Reported measurements

Researchers measured Nd3Co10Ni3B2 and found that its magnetic order is ferromagnetic.
Researchers measured MnSn2 (polycrystal) and found that its magnetic order is antiferromagnetic.
When Cr68Al32 (film) is measured, the magnetic order is antiferromagnetic.
Researchers measured TmRh4B4 and found that its magnetic order is antiferromagnetic.
When LiFe0.8Mn0.2PO4 is measured, the magnetic order is antiferromagnetic.
When HoVO4 (I41/amd, zircon, hyperfine-enhanced Ho nuclear spins) is measured, the magnetic order is antiferromagnetic.
Researchers measured Lu2V2O7 and found that its magnetic order is ferromagnetic.
When Mn5Si3 (orthorhombic, non-collinear below 68 K) is measured, the magnetic order is antiferromagnetic.